- Li2ZrO3 (298 K): formation enthalpy (lab-measured) -1762.3 kJ/mol